{"formula": "XeF2 (solid, at triple point)", "source": "measured", "heat of fusion [kJ/mol]": 17}
{"formula": "PbO (yellow)", "source": "measured", "heat of fusion [kJ/mol]": 27}